Measured properties

When Y3Fe5O12 (low-temperature limit (T to 0 K)) is measured, the saturation magnetisation is 0.24 T.
When SrRuO3 (orthorhombic, 0 K) is measured, the saturation magnetisation is 0.25 T.
Researchers measured Ba5Co2Ti3Fe12O31 (18H hexaferrite) and found that its saturation magnetisation is 0.13 T.
When Ni (Fm-3m, fcc, 288 K) is measured, the saturation magnetisation is 0.61 T.
Researchers measured Fe0.662Co0.338 (35% Co, taken as wt%) and found that its saturation magnetisation is 2.5 T.
Researchers measured Fe0.51Co0.49 and found that its saturation magnetisation is 2.5 T.
Researchers measured SrAl0.4Fe11.4O19 (P63/mmc, M-type hexaferrite) and found that its saturation magnetisation is 0.33 T.
Researchers measured Mn0.79Zn0.21Fe2O4 (ceramic, saturation induction, sintered density 4.8 g/cm3) and found that its saturation magnetisation is 0.51 T.
When Ni0.8Cu0.2Fe2O4 (ceramic, commercial ferrite, may contain minor other components) is measured, the saturation magnetisation is 0.29 T.
Researchers measured Fe56Ti15O29 (film, bcc, as-deposited, oxygen-supersaturated) and found that its saturation magnetisation is 1.2 T.
When Y3Fe5O12 (Ia-3d, film, garnet, 22.3 nm thick, sputtered at 25 mTorr Ar, annealed) is measured, the saturation magnetisation is 0.18 T.
When MnBi (P63/mmc, film, NiAs type, c-axis oriented film, 298 K) is measured, the saturation magnetisation is 0.83 T.
When Gd0.56Ti0.44 (amorphous, 4.2 K) is measured, the saturation magnetisation is 1.7 T.
When Fe0.942Si0.058 (nominal 3% Si by weight, grain-oriented) is measured, the saturation magnetisation is 2 T.
Researchers measured Ni (wrought) and found that its saturation magnetisation is 0.6 T.
Researchers measured Fe80B20 (amorphous, saturation induction, metallic glass ribbon) and found that its saturation magnetisation is 1.6 T.
When BaCo1.2Ti1.2Fe9.6O19 (ceramic, M-type hexaferrite, sintered with 3 wt% Bi2O3 and 0.75 wt% Nb2O5, 4.94% porosity) is measured, the saturation magnetisation is 0.29 T.
When FeNi (P4/mmm, L1_0, 298 K) is measured, the saturation magnetisation is 1.6 T.
When Fe3O4 (Fd-3m, film, inverse spinel, evaporated or sputtered) is measured, the saturation magnetisation is 0.5 T.
When Fe (Im-3m, bcc, 0 K) is measured, the saturation magnetisation is 2.2 T.
Researchers measured Fe and found that its saturation magnetisation is 2.2 T.
When Fe0.764Al0.236 is measured, the saturation magnetisation is 1.2 T.
When Ni0.22Cu0.2Zn0.58Fe2O4 (ceramic, spinel, 1.0 wt% Bi2O3 and 0.4 wt% Nb2O5 added, sintered at 900 C, not fully dense) is measured, the saturation magnetisation is 0.39 T.
Researchers measured Ni (commercial-purity nickel, 99.4% Ni + Co) and found that its saturation magnetisation is 0.61 T.